- (La0.9Sr0.1)2CuO4 (oxygen-deficient, O4-d, 303 to 1173 K): linear thermal expansion coefficient (measured) 13.8 10⁻⁶/K
- Sb (along c, 293 to 573 K): linear thermal expansion coefficient (measured) 19.54 10⁻⁶/K
- PuO2 (373 K): linear thermal expansion coefficient (measured) 8.06 10⁻⁶/K
- Rb (bcc, 298 K): linear thermal expansion coefficient (measured) 90 10⁻⁶/K
- Ti (commercially pure, 99.0%, 294 to 373 K): linear thermal expansion coefficient (measured) 8.64 10⁻⁶/K
- BeO (ceramic, sintered substrate): linear thermal expansion coefficient (measured) 8 10⁻⁶/K
- Mn3Cu0.5Si0.1Ge0.4N (antiperovskite, mean, room to liquid nitrogen temperature, 77 to 298 K): linear thermal expansion coefficient (measured) 1.3 10⁻⁶/K
- SiC (218 to 373 K): linear thermal expansion coefficient (measured) 3.6 10⁻⁶/K